| Crystal | Band gap (eV) |
|---|---|
| tetratitanium heptaoxide (Ti4O7) | 0.25 |
| Cs2TiI2Br4 | 1.38 |